Measured properties

Ni (for Ni, 1253 to 1673 K) by measurement -> diffusion prefactor D0 1.77 cm²/s
SiC (from vapor phase, for Li) by measurement -> diffusion prefactor D0 0.0012 cm²/s
Al2O3 (above 1450 C, for O) by measurement -> diffusion prefactor D0 15 cm²/s
KAlSi2O6 (powder, leucite, natural crystals, anhydrous, bulk exchange of 10-20 um grains, for O, 1273 to 1573 K) by measurement -> diffusion prefactor D0 1.3e-11 cm²/s
Pt (for Al, 1373 to 1873 K) by measurement -> diffusion prefactor D0 0.0013 cm²/s
InSb (concentration dependence not taken into account, Q 1.75 eV, for Cd) by measurement -> diffusion prefactor D0 1.26 cm²/s
Fe (α, for H) by measurement -> diffusion prefactor D0 0.0008 cm²/s
Zr0.9744Sn0.0256 (for Sn, 1273 to 1523 K) by measurement -> diffusion prefactor D0 0.2 cm²/s
Nb0.9949Zr0.0051 (polycrystal, for O, 873 to 1373 K) by measurement -> diffusion prefactor D0 0.00183 cm²/s
Zr (polycrystal, α, for Be, 933 to 1120 K) by measurement -> diffusion prefactor D0 0.33 cm²/s
Zr (α, for H, 873 to 1087 K) by measurement -> diffusion prefactor D0 0.0144 cm²/s
Ti (polycrystal, β, high-activation-energy term of two-exponential fit, for Mn, 1203 to 1923 K) by measurement -> diffusion prefactor D0 12 cm²/s
Ti (polycrystal, α, for Si, 923 to 1073 K) by measurement -> diffusion prefactor D0 4.4e-07 cm²/s
Ag (for Cd) by measurement -> diffusion prefactor D0 0.44 cm²/s
TiC (for Nb) by measurement -> diffusion prefactor D0 2.4 cm²/s
CdS (for Cd, 1000 to 1420 K) by measurement -> diffusion prefactor D0 3 cm²/s
InP (self-diffusion, for In) by measurement -> diffusion prefactor D0 100000 cm²/s
Ni (Fm-3m, fcc, for Ni) by measurement -> diffusion prefactor D0 1.23 cm²/s
Pr (polycrystal, β, for Pr) by measurement -> diffusion prefactor D0 0.087 cm²/s
Nb2O5 (film, γ, from oxidation, for O, 813 to 1113 K) by measurement -> diffusion prefactor D0 1 cm²/s
ZrC (for C) by measurement -> diffusion prefactor D0 132 cm²/s
Ti (polycrystal, β, for Ag, 1213 to 1843 K) by measurement -> diffusion prefactor D0 0.003 cm²/s
Ti0.98Al0.02 (β, interdiffusion, for Al, 1256 to 1523 K) by measurement -> diffusion prefactor D0 1.4e-05 cm²/s
Na (bcc, for Na) by measurement -> diffusion prefactor D0 0.22 cm²/s
Cr (bcc, for Cr, 1073 to 1446 K) by measurement -> diffusion prefactor D0 1280 cm²/s
LiTaO3 (for Zn, along c) by measurement -> diffusion prefactor D0 0.0385 cm²/s
Te (for Te, along c, 578 to 673 K) by measurement -> diffusion prefactor D0 130 cm²/s
Cu (vacancy mechanism, for Zn) by measurement -> diffusion prefactor D0 0.78 cm²/s
Nb (α, for D, 223 to 573 K) by measurement -> diffusion prefactor D0 0.00054 cm²/s
Cu (bulk diffusion, for Co, 973 to 1073 K) by measurement -> diffusion prefactor D0 0.39 cm²/s
RbCl (for Na, 773 to 980 K) by measurement -> diffusion prefactor D0 1030 cm²/s
Cu (fcc, dilute limit, for H) by measurement -> diffusion prefactor D0 0.0113 cm²/s